Q: What piezoelectric coefficient d14 has been measured for SiO2 (β-quartz, 885 K)?
A: -1.86 pC/N.

Q: What piezoelectric coefficient d14 has been measured for KH2PO4 (approximate, 298 K)?
A: 1.3 pC/N.

Q: What piezoelectric coefficient d14 has been measured for CdTe (cubic, 77 K)?
A: 1.68 pC/N.

Task: give the experimental result for NH4H2PO4.
Answer: piezoelectric coefficient d14 1.67 pC/N

Q: What piezoelectric coefficient d14 has been measured for NH4H2PO4?
A: -1.5 pC/N.

Task: give the experimental result for Bi12SiO20 (I23, cubic).
Answer: piezoelectric coefficient d14 40 pC/N

Q: What piezoelectric coefficient d14 has been measured for SiO2 (α, 298 K)?
A: -0.727 pC/N.

Q: What piezoelectric coefficient d14 has been measured for La3Ga5.5Nb0.5O14 (Ca3Ga2Ge4O14 type)?
A: -6.16 pC/N.

Task: give the experimental result for GaPO4 (α, 298 K).
Answer: piezoelectric coefficient d14 1.9 pC/N

Task: give the experimental result for ZnS (F-43m, zincblende).
Answer: piezoelectric coefficient d14 -3.2 pC/N

Q: What piezoelectric coefficient d14 has been measured for CdTe (F-43m, sphalerite, 77 K)?
A: 1.68 pC/N.

Task: give the experimental result for RbH2PO4 (I-42d, tetragonal (paraelectric, phase III), 298 K).
Answer: piezoelectric coefficient d14 3 pC/N

Task: give the experimental result for GaAs (cubic -43m).
Answer: piezoelectric coefficient d14 2.6 pC/N

Q: What piezoelectric coefficient d14 has been measured for Li2SO4(H2O)?
A: 0.7 pC/N.

Task: give the experimental result for CuBr.
Answer: piezoelectric coefficient d14 16 pC/N

Q: What piezoelectric coefficient d14 has been measured for GaAs (cubic (-43m))?
A: 2.6 pC/N.